Values from experiment

[experimental] Ir (electrical conductivity): resistivity = 5.08 μΩ cm
[experimental] W0.901Re0.099 (powder-metallurgy alloy, composition converted from 10 wt% Re, 2000 K): resistivity = 67.4 μΩ cm